Values from experiment

According to lab measurements, I (rounded to nearest 10 C) has a melting point of 110 °C.
According to lab measurements, SnF2 has a melting point of 219 °C.
According to lab measurements, Na2Ga2GeSe6 (orthorhombic, congruent) has a melting point of 571 °C.
In the laboratory, Y3Al5O12 (Nd-doped) shows a melting point of 1970 °C.
According to lab measurements, MgI2 (melts with decomposition) has a melting point of 634 °C.
In the laboratory, SnH4 shows a melting point of -146 °C.
According to lab measurements, CuInTe2 (liquidus point) has a melting point of 780 °C.
According to lab measurements, Tl3PbI5 has a melting point of 353 °C.